Te (P3121) by measurement -> bulk modulus 25 GPa
ZnSe by measurement -> bulk modulus 62 GPa